Values from experiment

| compound | standard entropy [cal/(mol K)], experimental |
|---|---|
| Fe0.95O (wustite, 298 K) | 12.9 |
| KCl (sylvite, 298 K) | 19.7 |